As measured, SmS (Fm-3m, NaCl type, to collapsed metallic phase, same NaCl structure, increasing pressure, 298 K) is found to have a transition pressure of 6.5 kbar.